Experimental results

Q: What solid solubility has been measured for Ge (maximum, for S)?
A: 5e+15 per cm³.

Task: give the experimental result for Ge (for Ni, 1073 K).
Answer: solid solubility 3e+15 per cm³